Experimental results

Fe3O4 (cubic) was studied experimentally, and its heat of fusion equals 138.07 kJ/mol.
As measured, AmCl3 is found to have a heat of fusion of 48.1 kJ/mol.
As measured, Ta2O5 (orthorhombic) is found to have a heat of fusion of 120.1 kJ/mol.
CsCl (β) was studied experimentally, and its heat of fusion equals 21 kJ/mol.
GaI3 (orthorhombic) was studied experimentally, and its heat of fusion equals 22.2 kJ/mol.
As measured, K2CrO4 (hexagonal) is found to have a heat of fusion of 28.9 kJ/mol.
As measured, KCl is found to have a heat of fusion of 27 kJ/mol.
NbO2 was studied experimentally, and its heat of fusion equals 92 kJ/mol.
Pt (fcc) was studied experimentally, and its heat of fusion equals 21.77 kJ/mol.
As measured, Pb is found to have a heat of fusion of 4.799 kJ/mol.
Bi was studied experimentally, and its heat of fusion equals 11.09 kJ/mol.
Zn was studied experimentally, and its heat of fusion equals 7.35 kJ/mol.
As measured, Mg2Al4Si5O18 (metastable congruent melting) is found to have a heat of fusion of 346 kJ/mol.
As measured, Fe3O4 (magnetite) is found to have a heat of fusion of 138 kJ/mol.
As measured, CO (solid, at normal melting point) is found to have a heat of fusion of 0.836 kJ/mol.
As measured, N2 (I) is found to have a heat of fusion of 0.719 kJ/mol.
As measured, LiH is found to have a heat of fusion of 21.8 kJ/mol.
FeI2 was studied experimentally, and its heat of fusion equals 45 kJ/mol.
NiS was studied experimentally, and its heat of fusion equals 30 kJ/mol.
As measured, LiNO3 (525 K) is found to have a heat of fusion of 25.61 kJ/mol.
MnCl2 was studied experimentally, and its heat of fusion equals 38 kJ/mol.
As measured, Zn(NO3)2(H2O)6 (congruent melting) is found to have a heat of fusion of 39.8 kJ/mol.
CNCl was studied experimentally, and its heat of fusion equals 11.38 kJ/mol.
As measured, Al2S3 (P63mc, hexagonal) is found to have a heat of fusion of 56.48 kJ/mol.
TiO2 was studied experimentally, and its heat of fusion equals 64.85 kJ/mol.
Dy was studied experimentally, and its heat of fusion equals 11.1 kJ/mol.
As measured, Ga is found to have a heat of fusion of 5.57 kJ/mol.
As measured, PbSeO3 (incongruent) is found to have a heat of fusion of 37.7 kJ/mol.
As measured, BaF2 is found to have a heat of fusion of 23.35 kJ/mol.
As measured, K2S (cubic) is found to have a heat of fusion of 16.2 kJ/mol.
Sb2Se3 (rhombic) was studied experimentally, and its heat of fusion equals 54.27 kJ/mol.
As measured, AgBr is found to have a heat of fusion of 9.707 kJ/mol.